Q: What heat capacity has been measured for Sn (tetragonal)?
A: 26 J/(mol K).